Experimental results

Q: What monoclinic angle β has been measured for Rb3(AlS2)3(GeS2)7?
A: 90.655 °.

Task: give the experimental result for K3CuNb2Se12 (P21/n setting).
Answer: monoclinic angle β 96.09 °

Q: What monoclinic angle β has been measured for K(Al2(PO4)2(OH)(H2O))(H2O) (tinsleyite)?
A: 103.3 °.

Q: What monoclinic angle β has been measured for ZnRbPO4 (NH4LiSO4-type framework)?
A: 90.3 °.

Q: What monoclinic angle β has been measured for SrCoF5 (SrFeF5 type)?
A: 94.8 °.

Q: What monoclinic angle β has been measured for Tl3BiCl6 (steropesite)?
A: 108.1 °.

Task: give the experimental result for CaTiSiO5 (titanite, natural crystal, minor Nb and W; P21/a setting).
Answer: monoclinic angle β 113.89 °

Task: give the experimental result for Cs2KFe(CN)6 (P21/n setting, 295 K).
Answer: monoclinic angle β 90.16 °

Task: give the experimental result for NaFeSO4F(H2O)2 (monoclinic).
Answer: monoclinic angle β 113.32 °

Q: What monoclinic angle β has been measured for Sr2MnO3.5 (300 K)?
A: 113.25 °.

Q: What monoclinic angle β has been measured for KFe(SO4)2(H2O) (krausite)?
A: 102.76 °.

Q: What monoclinic angle β has been measured for BaMn2Al2(OH)3(PO4)3 (bjarebyite)?
A: 100.2 °.

Q: What monoclinic angle β has been measured for Th2(PO4)2(HPO4)(H2O)?
A: 107.24 °.

Q: What monoclinic angle β has been measured for ZnSO4(H2O) (gunningite)?
A: 118.2 °.

Q: What monoclinic angle β has been measured for ScVSe2O8 (α, P21/n setting)?
A: 104.57 °.

Task: give the experimental result for Al(OH)3 (gibbsite).
Answer: monoclinic angle β 94.6 °